Values from experiment

By experiment, one obtains for XeMnF10 (for Mn, 4 to 294 K) an effective paramagnetic moment of 3.89 μB.
Measurements on GdOs4P12 (Im-3, filled skutterudite, for Gd) yield an effective paramagnetic moment of 8.54 μB.
By experiment, one obtains for EuRu4As12 (Im-3, filled skutterudite, for Eu) an effective paramagnetic moment of 8.31 μB.
Measurements on U2Ga3 (orthorhombic, for U) yield an effective paramagnetic moment of 3 μB.
By experiment, one obtains for Cr3S4 (for Cr, 275 to 1100 K) an effective paramagnetic moment of 4.24 μB.
Measurements on TmTe (sample with about 6% Tm3+, for Tm) yield an effective paramagnetic moment of 4.73 μB.
Measurements on VCl2(H2O)4 (for V, 298 K) yield an effective paramagnetic moment of 3.86 μB.
Measurements on NdOs4Sb12 (Im-3, filled skutterudite, low-temperature Curie-Weiss fit below about 50 K, for Nd) yield an effective paramagnetic moment of 2.35 μB.